Values from experiment

FeF3 (amorphous, mean, vapour-deposited, relative to metallic iron at 300 K, for Fe, 298 K) | experimental | isomer shift 0.48 mm/s
NaMg1.6Fe1.4Al6(BO3)3Si6O18(OH)4 (R3m, tourmaline (dravite-schorl), against Fe metal; minor Fe3+ at Y site, 3.1% area, for Fe, 298 K) | experimental | isomer shift 0.25 mm/s
Mo (against 310 stainless steel; dilute Fe solute in host, for Fe, 298 K) | experimental | isomer shift -0.01 mm/s
Cu8.9Ag2Fe1.1Sb4S12.8 (tetrahedrite, centre shift vs Fe, tetrahedral Fe2+, for Fe, 298 K) | experimental | isomer shift 0.58 mm/s